| composition | unit cell, lab-measured |
|---|---|
| Yb2Si3O3N4 (P-421m) | a = 7.55 Å, c = 4.88 Å |
| KN3 (I4/mcm) | a = 6.106 Å, c = 7.07 Å |
| Tl2Mo2O7 (monoclinic) | a = 8.426 Å, b = 5.694 Å, c = 7.934 Å |
| FeSbSe (arsenopyrite type, 298 K) | a = 6.24 Å, b = 6.18 Å, c = 6.27 Å |
| GdSI (hexagonal) | a = 10.73 Å |
| MnZn7 (hexagonal) | a = 2.756 Å, c = 4.428 Å |
| RhP3 (skutterudite, 298 K) | a = 7.995 Å |
| NdMnO3 (orthorhombic) | a = 5.414 Å, b = 5.829 Å, c = 7.551 Å |
| PbO (P4/nmm, tetragonal) | a = 3.976 Å, c = 5.023 Å |
| PaN (Fm-3m, NaCl type) | a = 5.047 Å |
| Sn10Ga14As22I8 (clathrate-I) | a = 11.083 Å |
| RbV(HPO4)2 (β) | a = 5.211 Å, b = 8.789 Å, c = 14.33 Å |
| Ar (α, cF4, below 83.8 K) | a = 5.312 Å |
| LaSF (P4/nmm, powder, PbFCl type) | a = 4.04 Å |
| Mg6Fe2(OH)16CO3(H2O)4 | a = 6.21 Å, c = 15.6 Å |
| Pu3S4 (I-43d, Th3P4 type) | a = 8.415 Å |